Laboratory data

composition	electron mobility (measured) [cm²/(V s)]
InSb (film, 3.6 um epitaxial film, 300 K)	56000
Ge (film, 2.8e+19 carriers per cm³, n-type, P-doped, epitaxial, optical Drude mobility)	337
Si (n-type, neutron-transmutation doped, flux 5e17 cm-2, annealed, Hall)	1730
AlSb (F-43m, zincblende, high-purity, 300 K)	200
InAs (film, n-type, 5e15 to 1e16 per cm3, single-crystal epitaxial film 50-150 um thick, 300 K)	32000
SiC (P63mc, 1.9e+19 carriers per cm³, 6H, n-type, sublimation-grown bulk)	34
PbSe (fcc, 300 K)	1020
La0.2Y0.8B6 (ceramic, 1.1e+22 carriers per cm³, metallic conductor, Hall)	11
Ga2O3 (C2/m, film, 1.8e+17 carriers per cm³, β, Si-doped homoepitaxial (001) layer, Hall, 298 K)	111
SnO2 (film, 1.2e+20 carriers per cm³, Sb-doped, spray-deposited, Hall)	35
InP (3.5e+15 carriers per cm³, undoped n-type, compounded in PBN crucible, Hall, 77 K)	19700
HgTe (cubic, 300 K)	25000
Cd2SnO4 (film, 2e+21 carriers per cm³, sputtered, substrate 500-600 C, Hall)	30
InP (F-43m, cubic ZnS, light-mass electrons, 300 K)	4800
CdS (approximate, Hall, 290 K)	250
Bi1.04Cu1.05Se0.99Cl0.01O (8.3e+16 carriers per cm³, n-type at this temperature, mixed conduction, Hall, 373 K)	3.3
Sn0.9Pb0.1Se0.97Br0.03 (polycrystal, 3.2e+18 carriers per cm³, n-type, nominal composition, grain-boundary limited, Hall)	1.6
GaAs (doping 1e16 cm-3, drift, 300 K)	7000
HgS (natural crystal, maximum value, along c, 77 K)	157
Al70Cu15Ru15 (quasicrystal, low-temperature limit, single-band analysis, Hall)	1.3
SiC (P63mc, 6H, 600 K)	75
InAs (F-43m, film, 2e+16 carriers per cm³, zincblende, n-type, single-crystal film 6 um thick, 300 K)	20000
CdSe (P63mc, wurtzite, purest samples, 298 K)	650
Ga2O3 (C2/m, β, n-type, highest reported for bulk crystals, Hall, 298 K)	152
Se (α-monoclinic, microscopic mobility, lattice controlled, 298 K)	2
Al0.3Ga0.7As (doped n-type, majority carriers, 298 K)	1400
CdSnAs2 (I-42d, 5.5e+17 carriers per cm³, chalcopyrite, n-type, 298 K)	12000
Ge (high-purity, lattice mobility, drift, 300 K)	3900
SnO2 (typical single-crystal value, 300 K)	240
Ge0.07Ga0.93N (film, 1.3e+18 carriers per cm³, n-type, sputtered at 400 °C, nominal composition)	7
InAs0.7P0.3 (film, n-type, 5e15 to 1e16 per cm3, single-crystal epitaxial film 50-150 um thick, 77 K)	32000
Bi12SiO20 (trap-limited, under illumination, dc field 12 kV/cm, drift, 298 K)	0.014